Experimental results

composition, source, volume thermal expansion coefficient [10⁻⁶/K]
"FeS (P63/mmc, FeS V (NiAs-type), high-pressure possibly low-spin form, from equation-of-state fit, extrapolated to zero pressure)", measured, 104
NaBr (mean over range printed as 0-79 C), measured, 119
"CaGeO3 (perovskite, 295 to 520 K)", measured, 31
Cu (298 K), measured, 50
"Mg2SiO4 (Imma, wadsleyite, 293 to 1073 K)", measured, 29
"Fe (γ (fcc), ambient pressure)", measured, 65
TlBr (293 to 423 K), measured, 172
NaF (300 K), measured, 108
"Mg2Si2O6 (P21/c, clinoenstatite, mean from room temperature)", measured, 33
WC (three times literature linear coefficient), measured, 16
Pb (600 K), measured, 103
"Mg2Si2O6 (P21/c, clinoenstatite, 293 to 973 K)", measured, 33
"Ca3Al2(SiO4)3 (garnet (grossularite), 673 K)", measured, 23
"(NH4)2HPO4 (P21/c, monoclinic, 82 to 290 K)", measured, 160
"KCoF3 (Pm-3m, cubic perovskite, 298 K)", measured, 60
"RbBr (Fm-3m, B1, 194 to 273 K)", measured, 104
"Mg2SiO4 (γ, spinel, 297 to 1023 K)", measured, 19
RbBr, measured, 113
"Y2Fe14B (paramagnetic, above Curie temperature)", measured, 38
LiAlSiO4 (eucryptite), measured, -1.9
ZnGeP2 (300 to 1300 K), measured, 20
Al (293 K), measured, 68
"(Mg0.4Fe0.6)2SiO4 (Fd-3m, spinel, in vacuum, from Grüneisen-theory fit to measured V/V0, 501 K)", measured, 23
"AlBr3 (mean over range, 81 to 195 K)", measured, 150